Measured properties

composition, source, linear thermal expansion coefficient [10⁻⁶/K]
"SiO2 (amorphous, fused silica, 193 to 273 K)", measured, 0.22
"Pu (C2/m, beta, body-centered monoclinic, high-temperature phase, not at room temperature)", measured, 42
"TiC (mean, 293 to 973 K)", measured, 7.4
Si3N4 (hexagonal), measured, 2.75
"Al2SiO5 (Pnma, sillimanite, 298 to 573 K)", measured, 3.2
"Si (lightly doped, 300 K)", measured, 2.6
Ag (10 K), measured, 0.1
Cu (at STP), measured, 16.6
Be (350 K), measured, 13
Nd2O3 (hexagonal), measured, 11.3
"Ti0.497Ni0.503 (martensite, shape-memory fiber)", measured, 6.6
"AgBr (cubic, 350 K)", measured, 35